Experimental results

Mn3Sn (P63/mmc, D0_19 (Ni3Sn type)) | measured | magnetic order antiferromagnetic
EuI2 | measured | magnetic order ferromagnetic
Pb2MnReO6 (perovskite) | measured | magnetic order ferrimagnetic
LaFe11.6Si1.4H1.6 | measured | magnetic order ferromagnetic
Eu (Im-3m, bcc) | measured | magnetic order antiferromagnetic
Ba2Ni7F18 (P1) | measured | magnetic order ferrimagnetic
Ce2Ni3Ge5 | measured | magnetic order antiferromagnetic
Sc2FeRh5B2 | measured | magnetic order ferromagnetic
GdCuGe | measured | magnetic order antiferromagnetic
TmFeO3 (Pnma, canted, weak ferromagnetism) | measured | magnetic order antiferromagnetic
SmOs4Sb12 (filled skutterudite, weak ferromagnetism) | measured | magnetic order ferromagnetic
GdBaCo2O5.5 (ferromagnetic ladders coupled antiferromagnetically) | measured | magnetic order antiferromagnetic